Measured properties

formula	Debye temperature (lab-measured) [K]
Nb0.6Ta0.4	260
PdH0.995 (acoustic part, fit below 80 K, resistivity)	210
YBa2Cu3O7 (C/T vs T^2 fit, T^2 = 25-81 K^2, Schottky part omitted, calorimetric)	410
Ti3GeC2 (312 MAX phase, calorimetric)	637